composition	diffusion prefactor D0 (measured) [cm²/s]
Si (self-interstitial contribution only, not multiplied by correlation factor, intrinsic conditions, for Si, 973 to 1523 K)	2980
Ti (Im-3m, polycrystal, β, higher-energy term of two listed, for Ti, 1173 to 1813 K)	1.1
W (Im-3m, polycrystal, bcc, for W, 2073 to 2676 K)	1.9
Al (for Cu)	0.08
Mg2SiO4 (MgSiO3 buffered, for Si, along [010], 1523 to 1793 K)	0.005
Fe (α, for Zn, 1072 to 1169 K)	60
Ti (α, for H, 293 to 500 K)	2.8e-05
LaNi5H6 (for H)	0.0021